Reported measurements

- SrSO4 (celestine, 293 K): elastic constant C55 (measured) 28 GPa